Values from experiment

| formula | density [kg/m³], experimental |
|---|---|
| XeF4 (solid, 298 K) | 4100 |
| ZrO2 (pure, unstabilised, 373 K) | 5680 |